Pb(UO2)2(PO4)2(H2O)4 (at 589 nm, least principal value) was studied experimentally, and its refractive index equals 1.739. Ca(H2PO4)2 (at 589 nm, triclinic, middle principal value) was studied experimentally, and its refractive index equals 1.58. Al2O3 (infrared, typical value in transparent range) was studied experimentally, and its refractive index equals 1.8. As measured, Na2CO3(H2O)7 (at 589 nm, orthorhombic, middle principal value) is found to have a refractive index of 1.433. CuO (amorphous, white light) was studied experimentally, and its refractive index equals 2.84. As measured, GaP (at 550 nm) is found to have a refractive index of 3.3. Mn1.6Fe0.4SiO4 (Pnma, at 589 nm, olivine, middle principal value) was studied experimentally, and its refractive index equals 1.82. SnO2 (P42/mnm, at 585.1 nm, cassiterite) was studied experimentally, and its refractive index equals 2. As measured, AlPO4(H2O)2 (at 589 nm, middle principal value) is found to have a refractive index of 1.565. MgSO4(H2O)6 (at 589 nm, greatest principal value) was studied experimentally, and its refractive index equals 1.456. Mg3Si2O5(OH)4 (at 589 nm, antigorite, middle principal value) was studied experimentally, and its refractive index equals 1.566. NaF (298 K) was studied experimentally, and its refractive index equals 1.327. BaTiO3 (tetragonal perovskite (4mm), in the basal plane) was studied experimentally, and its refractive index equals 2.484. NH4H2PO4 (at 347 nm, along c, 293 K) was studied experimentally, and its refractive index equals 1.5. As measured, GaAs (at 590 nm) is found to have a refractive index of 3.9. As measured, Ba2NaNb5O15 (along c, 298 K) is found to have a refractive index of 2.218. As measured, CaMgSi2O6 (C2/c, at 656.3 nm, diopside, natural crystal from Ala, not iron-free, least principal value) is found to have a refractive index of 1.6675. CaSO4 (at 589 nm, α-anhydrite III, greatest principal value) was studied experimentally, and its refractive index equals 1.546. Ca3Be2(PO4)2(PO3OH)2(H2O)4 (P-1, at 589 nm, parafransoletite, middle principal value) was studied experimentally, and its refractive index equals 1.564. Na4Mn5Si10O24(OH)6(H2O)6 (P31m, at 589 nm, zakharovite, along c) was studied experimentally, and its refractive index equals 1.535. As measured, SiC (at 589 nm, carborundum, along c) is found to have a refractive index of 2.69. As measured, CaHPO4 (P-1, at 589 nm, monetite, approximate, middle principal value) is found to have a refractive index of 1.615. As measured, AlO(OH) (at 589 nm, orthorhombic) is found to have a refractive index of 1.624. As measured, Ca3Al2SO4(OH)2F8(H2O)2 (C2/c, at 589 nm, creedite, greatest principal value) is found to have a refractive index of 1.484.